Values from experiment

| compound | magnetic order, measured |
|---|---|
| BaFe2As2 (spin density wave, orthorhombic low-temperature phase) | antiferromagnetic |
| UPt3 (trigonal) | antiferromagnetic |
| Ho (transforms to helical antiferromagnetic order on heating) | ferromagnetic |
| Ga0.979Mn0.021As (film) | ferromagnetic |
| TbCrO3 (perovskite) | antiferromagnetic |
| Ni(NO3)2(H2O)2 (metamagnet) | antiferromagnetic |
| FeB (Pnma, FeB type) | ferromagnetic |
| Ag3Co2SbO6 (delafossite type) | antiferromagnetic |
| DyIrSi3 | antiferromagnetic |
| V(Cr(CN)6) (amorphous) | ferrimagnetic |
| La1.475Nd0.4Sr0.125CuO4 (low-temperature tetragonal (LTT), spin/charge stripe order, non-superconducting) | antiferromagnetic |
| HoMo6S8 (Chevrel phase, below 0.7 K) | ferromagnetic |